Laboratory data

composition, source, monoclinic angle β [°]
"RbFeGe3O8 (feldspar, disordered T-site cations)", experimental, 116.67
Mn(PO3)2, experimental, 107.23
RbInSnSe4 (monoclinic), experimental, 96.297
Pb2Cu(AsO4)(CrO4)(OH) (fornacite), experimental, 109.5
Ca2Al2O5(H2O)7.5 (monoclinic), experimental, 97
Tl2Mg(SO4)2(H2O)6 (H4_4 ((NH4)2Mg(SO4)2(H2O)6 type)), experimental, 106.5
"Cr3S4 (mC14, I2/m setting)", experimental, 91.5
BiBa2V2PO11, experimental, 103.32
BeCl2(H2O)4.5 (monoclinic), experimental, 75.5
"Na2Ga2SnS6 (β, monoclinic)", experimental, 109.82
Al4(OH)10(SO4)(H2O)4 (felsöbányaite), experimental, 104.3
"Al5FeSi (β(AlFeSi), monoclinic)", experimental, 91
Ni4B3 (monoclinic), experimental, 103.3
"KFe3AlSi3O10(OH)2 (powder, biotite, possibly about 6% Al in octahedral sites)", experimental, 100.02
CsAuCl4 (monoclinic), experimental, 115.65
K1.46Pb3.08Bi11.46Se21 (monoclinic), experimental, 112.1
Mg2FPO4 (wagnerite), experimental, 108
GaPO4(H2O)2 (monoclinic), experimental, 102.7
MgTm4S7 (Y5S7 type), experimental, 105.25
Dy(OH)MoO4 (monoclinic), experimental, 113
Tl2Cu(CO3)2, experimental, 111.51
Ga4GeO8 (α), experimental, 125.06
KLaP4O12 (α), experimental, 92.35
Te8O10(PO4)4, experimental, 92.99